Reported measurements

composition, source, hole mobility [cm²/(V s)]
"Cu2ZnSnS4 (film, 3.1e+20 carriers per cm³, p-type, electron-beam grown and sulfurised, Hall)", measured, 6.36